Experimental results

[experimental] LiNbO3 (hexagonal): unit cell = a = 5.147 Å, c = 13.862 Å
[experimental] NdAu2Si2 (I4/mmm, powder, ThCr2Si2 type): unit cell = a = 4.276 Å
[experimental] MnO (manganosite): unit cell = a = 4.445 Å
[experimental] Nd2O3 (P-3m1, A-type hexagonal, along a): unit cell = a = 3.841 Å